Task: give the experimental result for Mn (3p, for Mn).
Answer: core-level binding energy 47.3 eV

Q: What core-level binding energy has been measured for MnBi2Te4 (3d5/2, for Te)?
A: 572.3 eV.

Task: give the experimental result for SiC (Si 2p3/2, carbide component, Ar-activated reoxidised surface, for Si).
Answer: core-level binding energy 101 eV

Task: give the experimental result for In2O (3d3/2, for In).
Answer: core-level binding energy 450.9 eV

Task: give the experimental result for Cu2S (2p, for S).
Answer: core-level binding energy 162.6 eV

Q: What core-level binding energy has been measured for Pt (4s, for Pt)?
A: 725.4 eV.

Task: give the experimental result for Yb (4p3/2, for Yb).
Answer: core-level binding energy 339.9 eV

Task: give the experimental result for C76 (fullerene solid, 1s, for C).
Answer: core-level binding energy 284.8 eV

Q: What core-level binding energy has been measured for C (graphite, 1s, for C)?
A: 284.2 eV.

Q: What core-level binding energy has been measured for Zn(OH)2 (2p3/2, for Zn)?
A: 1022.4 eV.

Task: give the experimental result for CsF (3p3/2, for Cs).
Answer: core-level binding energy 997.1 eV

Q: What core-level binding energy has been measured for InP (P 2p, for P)?
A: 128.3 eV.

Task: give the experimental result for Ca(OH)2 (O 1s, hydroxyl O, in CaO-based mixed powder, for O).
Answer: core-level binding energy 531.18 eV

Task: give the experimental result for Pr2(SO4)3(H2O)8 (3d5/2, relative to vacuum level, for Pr).
Answer: core-level binding energy 940.2 eV

Q: What core-level binding energy has been measured for CaHPO4(H2O)2 (powder, brushite, 2s, for P)?
A: 190 eV.

Task: give the experimental result for V2O5 (V 2p3/2, for V).
Answer: core-level binding energy 516.6 eV

Q: What core-level binding energy has been measured for Pr (4d, doublet not resolved, for Pr)?
A: 115.1 eV.

Q: What core-level binding energy has been measured for WO3 (powder, monoclinic, 4f7/2, W6+ component, annealed in pure H2, slightly reduced surface, for W)?
A: 35.4 eV.

Task: give the experimental result for Sb (4d3/2, for Sb).
Answer: core-level binding energy 33.4 eV

Q: What core-level binding energy has been measured for Mn3N2 (I4/mmm, polycrystal, N 1s, second of two fitted components, for N)?
A: 397.28 eV.

Q: What core-level binding energy has been measured for BP (2p, for P)?
A: 129.5 eV.

Task: give the experimental result for Mo (film, 3d5/2, component in Cr-Mo-N film, for Mo).
Answer: core-level binding energy 228 eV

Task: give the experimental result for Pt (4s, for Pt).
Answer: core-level binding energy 725 eV

Task: give the experimental result for V2O5 (powder, V 2p3/2, V5+ component, for V).
Answer: core-level binding energy 517.6 eV